Reported measurements

W (Im-3m, bcc, for W) was studied experimentally, and its activation energy of diffusion equals 6.6 eV.
Si (for As, 1173 to 1523 K) was studied experimentally, and its activation energy of diffusion equals 4.1 eV.
As measured, Fe (Fm-3m, fcc, for C) is found to have an activation energy of diffusion of 1.4267 eV.
PbS (for Ni, 473 to 773 K) was studied experimentally, and its activation energy of diffusion equals 0.95 eV.